{"formula": "Ti2AlN (hexagonal H phase, calculated from lattice parameters)", "source": "experimental", "density [g/cm³]": 4.29}
{"formula": "Yb2Si2O7 (C2/m)", "source": "experimental", "density [g/cm³]": 6.15}